Experimental results

By experiment, one obtains for Na3.06K0.97Mg0.38Ca0.05Sr0.03Ba0.02Al5.15Si30.86O72(H2O)17.25 (at 589 nm, ferrierite, natural sample, analysed composition, middle principal value) a refractive index of 1.474.
By experiment, one obtains for Zn2GeO4 (at 589 nm, greatest principal value) a refractive index of 1.802.
By experiment, one obtains for Na4SiO4 (at 589 nm, hexagonal, single listed value) a refractive index of 1.53.
Measurements on GaP (at 2000 nm, 300 K) yield a refractive index of 3.02.
By experiment, one obtains for Al(OH)3 (at 589 nm, I, greatest principal value) a refractive index of 1.587.
Measurements on KMg3AlSi3O10F2 (at 589 nm, fluorphlogopite, synthetic, least principal value) yield a refractive index of 1.522.
By experiment, one obtains for CsMn(SO4)2(H2O)12 (at 671 nm, alum, cubic) a refractive index of 1.483.
Measurements on Ca3(AsO4)2(H2O)9 (at 589 nm, greatest principal value) yield a refractive index of 1.593.
By experiment, one obtains for Pb3(CO3)2(OH)2 (at 550 nm, mean refractive index) a refractive index of 2.01.
By experiment, one obtains for Pb3(PO4)2 (at 589 nm, hexagonal, along c) a refractive index of 1.936.
By experiment, one obtains for ZnSO4 (Pnma, at 589 nm, orthorhombic, least principal value) a refractive index of 1.658.
By experiment, one obtains for Mg2Al4Si5O18 (Cccm, at 589 nm, cordierite, synthetic, least principal value) a refractive index of 1.522.
By experiment, one obtains for PbMoO4 (at 633 nm) a refractive index of 2.39.
Measurements on KNbO3 (perovskite, orthorhombic mm2, along a) yield a refractive index of 2.333.
By experiment, one obtains for CaF2 (at 5300 nm) a refractive index of 1.395.
Measurements on SiO2 (tridymite, high-temperature form) yield a refractive index of 1.47.